Laboratory data

| composition | density [g/cm³], experimental |
|---|---|
| Ge3Sn9Sb2Te15 (cubic, quenched metastable high-temperature phase) | 6.3 |
| CaFe3(SiO4)2(OH) (ilvaite) | 4 |
| C (Fd-3m, diamond, type IIb, 298 K) | 3.5 |
| Ni0.702Fe0.198Rh0.1 (Fm-3m, polycrystal, fcc) | 9 |
| AgFe2S3 (argentopyrite) | 4.2 |
| PbSnS2 (teallite) | 6.4 |
| Ba(IO3)2(H2O) (291 K) | 4.7 |
| PbTe (377 K) | 8.1 |
| Fe3Al2Si3O12 (almandine (garnet)) | 4.3 |
| Ag2BaGeS4 (tetragonal, calculated from X-ray cell) | 4.9 |
| Zr(SO4)2 (Pnma, α, X-ray density) | 3.7 |
| ZrC (Fm-3m, powder, NaCl type, 301 K) | 6.6 |
| CaCl2(H2O)6 (P321) | 1.7 |
| Zn3(PO4)2(H2O)4 (hopeite, orthorhombic, specific gravity of mineral) | 3 |
| MgF2 (tetragonal, 298 K) | 3.2 |
| PbWO4 (P21/c, monoclinic) | 8.5 |
| CaMoO4 (I41/a, powellite, pink synthetic, presumably rare-earth doped) | 4.3 |
| MnFe2(PO4)2(OH)2(H2O)8 (P21/c, pseudolaueite, from X-ray cell) | 2.5 |
| WC (hexagonal, theoretical density) | 16 |
| Cs2TiCl6 (298 K) | 3.3 |
| CsIO3 (X-ray density) | 5 |
| Ti (1173 K) | 4.4 |
| OsO4 (monoclinic, calculated from X-ray cell) | 5.1 |
| Se70Ge30 (amorphous, glass) | 4.3 |
| VP | 5 |
| Fe2O3 | 5.3 |
| Al2O3 (sapphire, synthetic sapphire, 293 K) | 4 |
| Ta (298 K) | 17 |
| Lu2O3 (ceramic, cubic bixbyite, Eu-doped) | 9.4 |
| Sm2Si2O7 (type A (tetragonal), 293 K) | 5.7 |
| Ag2Hg3 (Im-3m, moschellandsbergite (γ-phase silver amalgam), cubic) | 13 |
| DyAl2 | 6 |